Laboratory data

| composition | linear thermal expansion coefficient [10⁻⁶/K], measured |
|---|---|
| Al (Fm-3m, fcc, 293 to 373 K) | 23 |
| TiO2 (P42/mnm, rutile, along c, 883 K) | 13.4 |
| CaSrZr8(PO4)12 (NZP type, along c, 298 to 773 K) | 1.1 |
| Pb (Fm-3m, fcc, 293 K) | 27.56 |
| Ca0.8Mg1.2Si2O6 (C2/c, clinopyroxene, mean from room temperature, along a*) | 6.1 |
| ZrO2 (β) | 13 |
| AlPO4 (AlPO-34, CHA-type, along a, 110 to 460 K) | -9.27 |
| Ca0.6Mg0.4Zr4(PO4)6 (ceramic, NZP type, bulk average over axes, 298 to 1023 K) | 0.48 |
| (ZrO2)0.92(Y2O3)0.08 (ceramic, 1173 K) | 10.7 |
| B4C (298 to 2773 K) | 7.08 |
| MgSiO3 (low-temperature clinoenstatite, 573 to 973 K) | 13.5 |
| Ni (film, electrodeposited, sulfamate bath, 293 to 673 K) | 14.8 |